Measurements on Ga (bulk) yield a superconducting temperature of 1.1 K. By experiment, one obtains for Mo2BC (orthorhombic, onset) a superconducting temperature of 7.2 K. By experiment, one obtains for HfN a superconducting temperature of 6.2 K. Measurements on Pd4Se yield a superconducting temperature of 0.42 K. Measurements on BaPb0.75Bi0.25O3 (approximate, maximum of the solid solution) yield a superconducting temperature of 12 K. Measurements on KC8 (stage 1) yield a superconducting temperature of 0.125 K. By experiment, one obtains for Ta5Mo20W20Re35Ru20 (tetragonal) a superconducting temperature of 5.69 K. By experiment, one obtains for Cd (pure crystalline metal) a superconducting temperature of 0.52 K. By experiment, one obtains for Sr0.17Bi2Se3 (onset of diamagnetism, nominal Sr content) a superconducting temperature of 2.9 K. By experiment, one obtains for TlSr2CaCu2O7 a superconducting temperature of 50 K. By experiment, one obtains for Bi2Pd (α, monoclinic) a superconducting temperature of 1.7 K. Measurements on La2Rh3Si5 (oI40 (Co3Si5U2)) yield a superconducting temperature of 4.45 K. By experiment, one obtains for Cr0.42Re0.58 (P42/mnm, CrFe type (tP30)) a superconducting temperature of 2.5 K. Measurements on HgBa2Ca2Cu3O8 (maximum value) yield a superconducting temperature of 133 K. Measurements on Tl2Mo6Se6 (sample A, fibrous crystal bundle; Tc is sample dependent) yield a superconducting temperature of 2.8 K. Measurements on Sc0.111Mo0.224Nb0.335Hf0.11Zr0.11Ti0.11 (Im-3m, bcc) yield a superconducting temperature of 4.4 K. By experiment, one obtains for F0.12K0.1Li0.02O2.88W a superconducting temperature of 1.1 K. By experiment, one obtains for Ru2Zr (P63/mmc, C14) a superconducting temperature of 1.84 K. By experiment, one obtains for Nb35Ta35Ti15Zr15 (Im-3m) a superconducting temperature of 8 K. By experiment, one obtains for TaNb2HfZrTi (Im-3m, bcc) a superconducting temperature of 7.9 K. Measurements on CeCo1.67Ni0.33 (Fd-3m, C15) yield a superconducting temperature of 0.46 K. By experiment, one obtains for C8K a superconducting temperature of 0.13 K. Measurements on NiTa2 (I4/mcm, C16) yield a superconducting temperature of 0.9 K. By experiment, one obtains for TlSrLaCuO5 (1201) a superconducting temperature of 46 K.